Reported measurements

According to lab measurements, LiB3O5 (at 1064 nm, d31, axes XYZ = a,c,b) has a second-harmonic coefficient of -0.67 pm/V.

According to lab measurements, KH2PO4 (at 1150 nm, d36) has a second-harmonic coefficient of 0.48 pm/V.

In the laboratory, CsTiOAsO4 (at 1320 nm, d32, absolute value) shows a second-harmonic coefficient of 1.7 pm/V.

According to lab measurements, BaTiO3 (at 1060 nm, tetragonal, d15, rescaled to newer KDP d36) has a second-harmonic coefficient of 13.7 pm/V.